Experimental results

Measurements on Nb3Si (Pm-3n, A-15, approximate, shock-synthesised, stoichiometric) yield a superconducting temperature of 18.5 K.